According to lab measurements, GaAs (from index at 4 and 5 um, high resistivity) has an electronic permittivity of 11.

According to lab measurements, MoSe2 (2H, in the basal plane) has an electronic permittivity of 17.

According to lab measurements, Se (amorphous, square of refractive index) has an electronic permittivity of 6.

In the laboratory, HgIn2Te4 (I-42m, defect stannite, in the basal plane, 300 K) shows an electronic permittivity of 8.6.

According to lab measurements, CaTiO3 (from n squared) has an electronic permittivity of 6.

In the laboratory, MgO shows an electronic permittivity of 3.

According to lab measurements, Kr (solid) has an electronic permittivity of 1.8.

In the laboratory, PbTe (Fm-3m, rock-salt) shows an electronic permittivity of 37.

According to lab measurements, NaClO3 (square of refractive index, labelled sodium D line) has an electronic permittivity of 2.3.

In the laboratory, Cu2O (at 5 K or lower, 5 K) shows an electronic permittivity of 6.5.

In the laboratory, As2S3 (at about 2 um wavelength, along c) shows an electronic permittivity of 7.

In the laboratory, Si (n squared in transparent region below 1.1 eV) shows an electronic permittivity of 12.

According to lab measurements, CdGeP2 (I-42d, chalcopyrite, in the basal plane) has an electronic permittivity of 11.

In the laboratory, Se (crystalline, along c, 298 K) shows an electronic permittivity of 13.

In the laboratory, SnTe (8e+20 carriers per cm³) shows an electronic permittivity of 40.

According to lab measurements, CsBr has an electronic permittivity of 2.8.